Reported measurements

PtBiTe (pyrite type) by measurement -> superconducting temperature 1.15 K
YBa2Cu4O8 (Cmmm, maximum value) by measurement -> superconducting temperature 80 K